Laboratory data

W (from low-temperature heat capacity, calorimetric) | experimental | Debye temperature 400 K
Pr (low-temperature value) | experimental | Debye temperature 152 K
Sb | experimental | Debye temperature 211 K
Pr | experimental | Debye temperature 141 K
Nb0.2Mo0.8 (Im-3m, bcc, calorimetric) | experimental | Debye temperature 461 K
TiC | experimental | Debye temperature 916 K
Cd (calorimetric, 298 K) | experimental | Debye temperature 164 K
La (calorimetric, 0 K) | experimental | Debye temperature 142 K
Be (hexagonal, calculated from elastic constants, elastic) | experimental | Debye temperature 1449 K
GdCu2 (polycrystal, calorimetric) | experimental | Debye temperature 198 K
In (face-centered tetragonal, 0 K) | experimental | Debye temperature 108.8 K
VO1.995 (powder, insulating phase, evaluated at 150 K, calorimetric, 150 K) | experimental | Debye temperature 950 K